Measured properties

Measurements on Al (fcc, 298 K) yield a heat capacity of 23.7 J/(mol K).
By experiment, one obtains for Ge (Fd-3m, diamond) a heat capacity of 23.41 J/(mol K).
By experiment, one obtains for NaBr (298 K) a heat capacity of 51.38 J/(mol K).
Measurements on Sb (at STP) yield a heat capacity of 25.4 J/(mol K).
By experiment, one obtains for V2O3 (298 K) a heat capacity of 103.3 J/(mol K).
Measurements on MgMoO4 (296.39 K) yield a heat capacity of 110.9 J/(mol K).
By experiment, one obtains for CdBr2 (298.15 K) a heat capacity of 76.71 J/(mol K).
By experiment, one obtains for CdSiO3 (monoclinic) a heat capacity of 88.6 J/(mol K).
Measurements on Nb (Im-3m, bcc, 298 K) yield a heat capacity of 24.69 J/(mol K).
Measurements on Pd yield a heat capacity of 26.39 J/(mol K).
Measurements on Li2CO3 (298 K) yield a heat capacity of 98.3 J/(mol K).
By experiment, one obtains for SnS2 (298 K) a heat capacity of 74.31 J/(mol K).
Measurements on CdTe (F-43m, sphalerite, 300 K) yield a heat capacity of 49.2 J/(mol K).
By experiment, one obtains for C (diamond, 298 K) a heat capacity of 6.03 J/(mol K).
By experiment, one obtains for LiAlSi2O6 (α-spodumene, 298 K) a heat capacity of 158.9 J/(mol K).
By experiment, one obtains for Zn a heat capacity of 25.5 J/(mol K).
By experiment, one obtains for PbO (298 K) a heat capacity of 45.8 J/(mol K).
By experiment, one obtains for Mg (P63/mmc, hcp, 99.9% pure, 293 K) a heat capacity of 24.91 J/(mol K).
By experiment, one obtains for ZrH2 (298 K) a heat capacity of 30.96 J/(mol K).
Measurements on (CdSO4)3(H2O)8 (298 K) yield a heat capacity of 639.8 J/(mol K).
Measurements on NH4Cl (solid, 298 K) yield a heat capacity of 84.1 J/(mol K).
Measurements on MgSO4 (298 K) yield a heat capacity of 96.5 J/(mol K).
By experiment, one obtains for W2B (I4/mcm, CuAl2 type) a heat capacity of 63.6 J/(mol K).
Measurements on Sr3U2O9 (from fit to enthalpy increments 300 to 1000 K, 298.15 K) yield a heat capacity of 301.8 J/(mol K).
Measurements on Si3N4 (P63/m, β) yield a heat capacity of 100 J/(mol K).
Measurements on Na (Im-3m, bcc, 293 K) yield a heat capacity of 28.37 J/(mol K).
By experiment, one obtains for Cu5FeS4 (bornite, mean over 0-100 C, 273 to 373 K) a heat capacity of 247.1 J/(mol K).
Measurements on Ir (293 K) yield a heat capacity of 25 J/(mol K).
By experiment, one obtains for Co3O4 (spinel, 298.15 K) a heat capacity of 123.4 J/(mol K).
By experiment, one obtains for NH4HSO4 (298.15 K) a heat capacity of 142.9 J/(mol K).
Measurements on Na2S (298 K) yield a heat capacity of 79.45 J/(mol K).
By experiment, one obtains for Cr (300 K) a heat capacity of 22.9 J/(mol K).